compound, source, melting point [°C]
ReO3F, lab-measured, 147
Cu2CdSnS4 (incongruent), lab-measured, 905
"Al6Si2O13 (Pbam, mullite, incongruent)", lab-measured, 1830
Te, lab-measured, 452